Reported measurements

- W: heat of fusion (lab-measured) 52.31 kJ/mol
- NaF: heat of fusion (lab-measured) 33.2 kJ/mol
- Eu (bcc): heat of fusion (lab-measured) 9.221 kJ/mol
- Ho (hexagonal): heat of fusion (lab-measured) 11.76 kJ/mol
- Ni2B: heat of fusion (lab-measured) 42.15 kJ/mol
- Nb2O5 (at 1785 K, from enthalpy measurements): heat of fusion (lab-measured) 104.27 kJ/mol
- CaAl2Si2O8 (P-1, anorthite): heat of fusion (lab-measured) 136.4 kJ/mol
- FeTiO3 (trigonal): heat of fusion (lab-measured) 90.8 kJ/mol